Laboratory data

| compound | melting point [°C], lab-measured |
|---|---|
| Pt0.823Ir0.177 (solidus) | 1815 |
| UB2 (hexagonal) | 2365 |